Experiment gives Ni62Sn38 (P63/mmc, B8_2, for Ni, along c) an activation energy of diffusion of 2.21 eV.

Experiments find that Si (diamond, interstitial oxygen, for O) has an activation energy of diffusion of 2.53 eV.

Experiment gives InP (for P, 1123 to 1273 K) an activation energy of diffusion of 5.65 eV.

Experiment gives V (for D) an activation energy of diffusion of 0.08 eV.

Experiments find that Ta (bcc, low-temperature region, for H) has an activation energy of diffusion of 0.04 eV.

Experiment gives Ge (combined data cover 730-930 C, for Ge) an activation energy of diffusion of 3.15 eV.

Experiment gives La0.6Sr0.4CoO3 (film, grain bulk, approximate, oxygen-deficient, for Fe) an activation energy of diffusion of 3.5 eV.

Experiment gives GaSb (for Cd) an activation energy of diffusion of 0.718 eV.

Experiments find that Au (for Au, 559 to 685 K) has an activation energy of diffusion of 1.75 eV.

Experiments find that Si (substitutional mechanism, for As) has an activation energy of diffusion of 4.23 eV.

Experiments find that Ta (for O, 312 to 425 K) has an activation energy of diffusion of 1.1 eV.

Experiment gives AgCl (for Ag, 473 to 673 K) an activation energy of diffusion of 1 eV.

Experiments find that Ge (for Cd, 1033 to 1188 K) has an activation energy of diffusion of 4.4 eV.

Experiment gives SiO2 (polycrystal, P powder source, sealed tube, oxide crystallized, for P, 1043 to 1368 K) an activation energy of diffusion of 1.7 eV.

Experiment gives CdTe (saturated Te pressure, for Cd, 923 to 1173 K) an activation energy of diffusion of 2.44 eV.

Experiment gives KI (for Tl, 713 to 923 K) an activation energy of diffusion of 1.17 eV.

Experiments find that Cu0.75Sb0.25 (β, for Cu, 773 to 923 K) has an activation energy of diffusion of 0.315 eV.

Experiments find that S (above 373 K, for S) has an activation energy of diffusion of 2 eV.

Experiment gives V (bcc, dilute solution, for N) an activation energy of diffusion of 1.4744 eV.

Experiments find that Si (for Co, 1033 to 1373 K) has an activation energy of diffusion of 0.37 eV.

Experiment gives ZnO (powder, in zinc vapour, for Zn, 993 to 1113 K) an activation energy of diffusion of 3.32 eV.

Experiment gives Si (interstitial diffuser, for S, 1323 to 1643 K) an activation energy of diffusion of 2.2 eV.

Experiment gives GaAs (for Cu, 1073 to 1273 K) an activation energy of diffusion of 0.6 eV.

Experiments find that KCl (Fm-3m, NaCl type, for Cl, 773 to 1013 K) has an activation energy of diffusion of 2.25 eV.

Experiments find that Ag2S (for S) has an activation energy of diffusion of 1.0624 eV.

Experiment gives Si (for Ge, 1149 to 1661 K) an activation energy of diffusion of 5.33 eV.

Experiment gives Ba (for H) an activation energy of diffusion of 0.1969 eV.

Experiment gives Si (low impurity concentration, for As, along [111]) an activation energy of diffusion of 4.23 eV.

Experiment gives Al2O3 (R-3c, α (corundum), proposed to be extrinsic, for O) an activation energy of diffusion of 8.15 eV.

Experiments find that Pd (alpha-phase, 2% hydrogen, for H, 570 to 700 K) has an activation energy of diffusion of 0.16 eV.

Experiment gives Ge (for In) an activation energy of diffusion of 3.13 eV.

Experiment gives Pt (at 0.67-0.92 of melting point, for Ag) an activation energy of diffusion of 2.68 eV.